Values from experiment

| formula | static permittivity, lab-measured |
|---|---|
| Pb(Zr0.3Ti0.7)O3 (film, at 100 Hz, sol-gel film) | 375 |